Reported measurements

composition	heat capacity (experimental) [J/(mol K)]
V2O4 (298 K)	114.72
K2PtCl6 (298 K)	205.4